Laboratory data

formula, source, Young's modulus [GPa]
CaCO3 (in the basal plane), experimental, 88.2
"Al2O3 (ceramic, commercial AD-99 alumina, specific gravity 3.83, not fully dense)", experimental, 345
MgF2, experimental, 137
"MgO (periclase, direction not stated; matches 1/s11, i.e. [100])", experimental, 248.73
"Ti0.27V0.73 (Im-3m, polycrystal, β (bcc), VRH average of measured single-crystal constants)", experimental, 112.2
SiC (primarily alpha), experimental, 475
"Ag (polycrystal, coarse-grained)", experimental, 82.7
Ti, experimental, 100
Al (fcc), experimental, 68.6
Cr3C2 (orthorhombic), experimental, 386
"Cu (sheet glued on graphite, 298 K)", experimental, 127
"Cd (polycrystal, cast rod)", experimental, 49.92
"Al (99.0% purity, 298 K)", experimental, 68.65
Si (approximate), experimental, 160
ZrO2 (monoclinic), experimental, 250
ZnS (multispectral-grade CVD), experimental, 74.5